What is the energy gap of In4S5? It is about 0.9 eV.

Consider Li2CdSiS4, which has an energy gap of 3.76 eV.